CaAl2Si2 is a metal (Eg = 0 eV). What is the band gap of Co2MnSi? It has none, as it is a metal.